{"formula": "FeGe (P6/mmm, hexagonal B35, for Fe, 298 K)", "source": "experimental", "hyperfine field [T]": 11.9}